composition, source, thermal conductivity [W/(m K)]
"Nb3Sn (Pm-3n, A15, superconducting state, 4.2 K)", lab-measured, 0.04
"Al2O3 (ceramic, 99.5% pure, 673 K)", lab-measured, 12
"NiO (ceramic, 11.5% porosity, 800 K)", lab-measured, 6.2
"SrCl2 (ceramic, hot-pressed, impure, corrected for 3 vol% TiO2 opacifier, 200 K)", lab-measured, 3.4
ThO2 (298 K), lab-measured, 12
"Ag6.5Sb6.5Ge37Te50 (rhombohedral, 300 K)", lab-measured, 1.7
TiN (1773 K), lab-measured, 28
"Be (P63/mmc, hcp, 298 K)", lab-measured, 200
"PbBi2S4 (galenobismutite, 800 K)", lab-measured, 0.65
"B4C (ceramic, hot-pressed, 2-5% porosity, 373 K)", lab-measured, 29
Ni (100 K), lab-measured, 164
Al (773 K), lab-measured, 221
"Ga (along a, 293 K)", lab-measured, 41
"LiYF4 (I41/a, in the basal plane, 300 K)", lab-measured, 5.3
As (α-As), lab-measured, 50
Cu0.499Ni0.501, lab-measured, 20
"C (monolayer, graphene, suspended monolayer, approximate, in the basal plane, 298 K)", lab-measured, 4000
"SiC (ceramic, hot-pressed with 5 wt% YF3 + 3 wt% MgO, 98.93% dense)", lab-measured, 154
Pd (500 K), lab-measured, 80
Y (300 K), lab-measured, 17
"La1.8Sr0.2CuO4 (along c, 300 K)", lab-measured, 2
"Cu (nominal value, 300 K)", lab-measured, 400
"PbO (ceramic, not fully dense, bulk density 7.98 g/cm3, 422 K)", lab-measured, 1.7
Mo3Si (293 K), lab-measured, 40
"CoF2 (rod axis 26 degrees from c-axis, 80 K)", lab-measured, 25
"Bi2S3 (polycrystal, orthorhombic, lattice part, doped with 0.5 wt% SnCl4, n-type, sintered, 673 K)", lab-measured, 0.53
W (1000 K), lab-measured, 118
W (1600 K), lab-measured, 110
Fe (150 K), lab-measured, 104
"Lu2O3 (Ia-3, undoped)", lab-measured, 13
"GaP (p-type, Hall constant 75 cm3/C at 300 K, 250 K)", lab-measured, 140
Nb (293 K), lab-measured, 52